Laboratory data

When Sc2O3 (film, at 800 nm, polycrystalline film) is measured, the refractive index is 1.966.

When CaO (Fm-3m) is measured, the refractive index is 1.83.

When NaAlSi3O8 (P-1, at 589 nm, low albite, natural, Ramona, greatest principal value) is measured, the refractive index is 1.5388.

When TiO2 (I41/amd, at 589 nm, anatase, mean index, pigment) is measured, the refractive index is 2.55.

When MgAl2O4 (at 589 nm, cubic) is measured, the refractive index is 1.723.

When Na3Mg(CO3)2Cl (at 671 nm, northupite) is measured, the refractive index is 1.5117.

Researchers measured (NH4)2Cd(SO4)2(H2O)6 (at 589 nm, Tutton's salt, least principal value) and found that its refractive index is 1.4847.

Researchers measured HAu(CN)2 (at 589 nm, greatest principal value) and found that its refractive index is 1.98.

Researchers measured Al (at 387.4 nm) and found that its refractive index is 0.46.

Researchers measured ZnS (powder, commercial pigment, 98% ZnS) and found that its refractive index is 2.37.

Researchers measured Ca5(PO4)3F (at 588 nm, fluorapatite, natural crystal, in the basal plane) and found that its refractive index is 1.6388.

Researchers measured Na3PO4(H2O)12 (at 589 nm, in the basal plane, 298 K) and found that its refractive index is 1.446.

Researchers measured NaAl3(PO4)2(OH)4 (P21/c, at 589 nm, brazilianite, middle principal value) and found that its refractive index is 1.609.

Researchers measured Na6Mg(B6O7(OH)6)4(H2O)10 (P21/c, at 589 nm, rivadavite, least principal value) and found that its refractive index is 1.47.

Researchers measured HgGa2S4 (at 632.8 nm, along c, 298 K) and found that its refractive index is 2.55.

When CdTe (at 1000 nm) is measured, the refractive index is 2.845.